Experiment gives SrHo2O4 (Pnma, powder, CaFe2O4 type) a Néel temperature of 0.68 K.

Experiments find that PrBa2Cu3O6.93 (powder, orthorhombic, Pr sublattice ordering) has a Néel temperature of 17 K.

Experiments find that CrS has a Néel temperature of 450 K.

Experiment gives CeCoGe3 (highest of three successive AFM transitions) a Néel temperature of 21 K.

Experiment gives Er3Cu4Si4 (powder, Er(2d) sublattice) a Néel temperature of 14 K.

Experiments find that LaVO3 (C-type order, second-order transition) has a Néel temperature of 143 K.

Experiments find that Fe3B7O13Cl has a Néel temperature of 11.5 K.

Experiments find that PuC (approximate) has a Néel temperature of 96 K.

Experiment gives GdSbTe (P4/nmm) a Néel temperature of 13 K.

Experiment gives Nd (dhcp, ordering on hexagonal sites; approximate; Nd grains in as-cast Nd-Fe alloy) a Néel temperature of 17 K.

Experiments find that CuF2(H2O)2 has a Néel temperature of 10.92 K.

Experiment gives Ca2YbRuO6 (double perovskite) a Néel temperature of 34 K.

Experiment gives TbOOH a Néel temperature of 10 K.

Experiments find that CsNiF3 (3D ordering of quasi-1D ferromagnetic chains) has a Néel temperature of 2.6 K.

Experiments find that Er0.20Tb0.80 (approximate) has a Néel temperature of 205 K.

Experiment gives Eu (bcc, helicoidal structure) a Néel temperature of 90 K.